Energy gap
- BaAl2S4: 4.1 eV
- BaCdGeSe4: 1.77 eV